| compound | core-level binding energy [eV], measured |
|---|---|
| U (4f7/2, for U) | 377.3 |
| TiO2 (I41/amd, film, anatase, 2p1/2, for Ti) | 464.28 |
| W (4s, for W) | 593 |
| CuCl (film, γ, Cl 2p3/2, Ar-sputtered, 1000 ALD cycles, for Cl) | 199.1 |
| Na3PO4 (2p, for P) | 132.2 |
| KI (2s, for K) | 378 |
| Hf0.59Sn0.27Ti0.34O2 (film, 4f7/2, PEALD film with C and Cl impurity, for Hf) | 17.8 |
| Ba (M3, for Ba) | 1063 |
| U (4f7/2, for U) | 376.6 |
| TiB2 (for B) | 187.2 |
| Te (3p1/2, for Te) | 870 |
| TiO2 (P42/mnm, powder, rutile, V 2p of trace V impurity, natural rutile annealed in H2 at 900 C, for V) | 515.77 |
| As (M3 (3p3/2), for As) | 141 |
| U (4s1/2, relative to Fermi level, for U) | 1442 |
| Th (4d5/2, for Th) | 675.2 |
| K3Mn(CN)6 (2s, for Mn) | 770 |
| Tm (3d5/2 (M5), relative to Fermi level, for Tm) | 1471 |
| (NbSe4)3I (3d5/2, for Nb) | 204.02 |
| LiNbO3 (R3c, 3p1/2, Ti-diffused surface after Ar+ etching, C1s = 284.58 eV, for Nb) | 382.08 |
| Cu2ZnSnS4 (film, 2p1/2; electrodeposited and sulfurised, for Zn) | 1045.3 |
| ZnS (F-43m, sphalerite, 2p3/2, for Zn) | 1022 |
| Au (4d3/2, for Au) | 353.3 |
| Fe2O3 (Fe 2p3/2, for Fe) | 711.1 |
| Ca (2s, relative to Fermi level, for Ca) | 438.4 |